Reported measurements

## Na0.62WO3 (cubic, Hill average from measured single-crystal constants, 508 K)
Experimental results
shear modulus: 122.5 GPa